Reported measurements

composition & method & Néel temperature [K] \\
\hline
DyVO3 (distorted perovskite, V sublattice, onset of weak ferromagnetism) & experiment & 112 \\
SrFe2As2 (coincides with tetragonal-orthorhombic transition) & experiment & 205 \\